| formula | melting point [°C], lab-measured |
|---|---|
| NbSi2 (approximate) | 1950 |
| H2SO4(H2O)4 | -28.36 |
| P2O5 (orthorhombic O-form) | 562 |
| La2CaB10O19 (incongruent) | 1065 |
| Fe (delta, bcc) | 1538 |
| H2 (solid, normal hydrogen, triple point at own vapour pressure) | -259.2 |
| Na2GeS3 (incongruent) | 590 |
| HNO3(H2O) (Pna21) | -37.62 |
| ZnBr2 (rhombic) | 394 |
| Ba2NaNb5O15 (tungsten bronze, orthorhombic) | 1450 |
| AgFeSe2 | 737 |
| NH4NO3 (powder, I, commercial powder) | 169.8 |
| Ba(OH)2(H2O)8 (hydrate loses water, 8 to 0) | 72 |
| Ir3Nb (Pm-3m, L12) | 2435 |
| Sm3Ga2S5 (incongruent) | 1060 |
| Ca(NO3)2(H2O)4 (α) | 42.7 |